Values from experiment

[experimental] Cu (approximate typical value, 298 K): transverse speed of sound = 2300 m/s
[experimental] (PbS)1.18(TiS2)2 (polycrystal, textured, faster mode, governed by intralayer bonding, in the basal plane): transverse speed of sound = 1837 m/s